Laboratory data

CuK2(SO4)2(H2O)6 (from Curie constant, for Cu) | experimental | effective paramagnetic moment 1.9 μB
RbMnBr3 (P63/mmc, CsNiCl3 type, temperature-dependent moment, for Mn, 293 K) | experimental | effective paramagnetic moment 4.5 μB
NdB6 (for Nd) | experimental | effective paramagnetic moment 3.5 μB
K3Fe(CN)6 (for Fe, 300 K) | experimental | effective paramagnetic moment 2.2 μB